Q: What linear thermal expansion coefficient has been measured for Be (P63/mmc, hcp, along c, 323 K)?
A: 11.1 10⁻⁶/K.

Task: give the experimental result for Ti (polycrystal, commercially pure, 99.5% Ti, annealed, 294 to 811 K).
Answer: linear thermal expansion coefficient 9.8 10⁻⁶/K

Q: What linear thermal expansion coefficient has been measured for Cd (linear term at 0 C of quadratic fit to measured length, 273 K)?
A: 26.93 10⁻⁶/K.

Q: What linear thermal expansion coefficient has been measured for Al(OH)3 (gibbsite, perpendicular to b and c, along a*)?
A: 16.55 10⁻⁶/K.

Task: give the experimental result for C (diamond, 500 K).
Answer: linear thermal expansion coefficient 2.3 10⁻⁶/K

Task: give the experimental result for Si3N4 (ceramic, β, hot-pressed).
Answer: linear thermal expansion coefficient 3 10⁻⁶/K

Q: What linear thermal expansion coefficient has been measured for Al (293 to 673 K)?
A: 26.8 10⁻⁶/K.

Task: give the experimental result for (ZrO2)0.97(Y2O3)0.03 (P42/nmc, tetragonal, along a, 298 to 1073 K).
Answer: linear thermal expansion coefficient 10.06 10⁻⁶/K